Measured properties

Experiments find that CaAlSiN3 (orthorhombic) has a unit cell of c = 5.06 Å.
Experiments find that LaScO3 (orthorhombic, Pbnm setting) has a unit cell of a = 5.68 Å, b = 5.79 Å, c = 8.09 Å.
Experiments find that Sr2GaSbO6 (tetragonal) has a unit cell of a = 7.88 Å.
Experiment gives LiNH2BH3NH3 (253 K) a unit cell of a = 9.71 Å, b = 8.7 Å, c = 7.2 Å.
Experiment gives UAs2 (P4/nmm, Cu2Sb type) a unit cell of a = 3.96 Å, c = 8.13 Å.
Experiments find that ThOSe (P4/nmm, PbFCl type) has a unit cell of a = 4.04 Å, c = 7.03 Å.
Experiment gives (NH4)4PMo11MnO39 (powder, monoclinic) a unit cell of a = 21.12 Å, c = 17 Å.
Experiments find that Ba0.95Ca0.05Ti0.95Sn0.05O3 (orthorhombic perovskite, coexists with tetragonal phase, 298 K) has a unit cell of a = 3.98 Å, b = 5.66 Å, c = 5.67 Å.
Experiment gives Al2O3 (δ, tetragonal cell) a unit cell of a = 7.96 Å, c = 11.7 Å.
Experiments find that SrMnO3 (4H) has a unit cell of a = 5.44 Å, c = 9.07 Å.
Experiment gives CaFe4O7 (monoclinic) a unit cell of a = 10.41 Å, b = 6 Å, c = 31.64 Å.
Experiment gives ZnTe (F-43m, zinc blende) a unit cell of a = 6.09 Å.